Cu (approximate mean, ordinary or slightly elevated temperatures) | lab-measured | linear thermal expansion coefficient 17 10⁻⁶/K
InSb (70 K) | lab-measured | linear thermal expansion coefficient 0.89 10⁻⁶/K
Al2O3 (523 to 1073 K) | lab-measured | linear thermal expansion coefficient 8.5 10⁻⁶/K
YB6 (mean from 293 K to the range 773-1073 K) | lab-measured | linear thermal expansion coefficient 6.2 10⁻⁶/K
Mo5SiB2 (I4/mcm, D8_1, along a, 300 K) | lab-measured | linear thermal expansion coefficient 7.1 10⁻⁶/K
BaO (cubic) | lab-measured | linear thermal expansion coefficient 17.8 10⁻⁶/K
Nb | lab-measured | linear thermal expansion coefficient 7.06 10⁻⁶/K
Mn3O4 (spinel, 1073 K) | lab-measured | linear thermal expansion coefficient 8.8 10⁻⁶/K
Fe2O3 (R-3c, hematite, in the basal plane, 313 K) | lab-measured | linear thermal expansion coefficient 7.71 10⁻⁶/K
Mg (P63/mmc, hcp, in the basal plane, 323 to 473 K) | lab-measured | linear thermal expansion coefficient 27.7 10⁻⁶/K
NaCl (halite, 298 K) | lab-measured | linear thermal expansion coefficient 39.6 10⁻⁶/K
Zr3Al | lab-measured | linear thermal expansion coefficient 8.46 10⁻⁶/K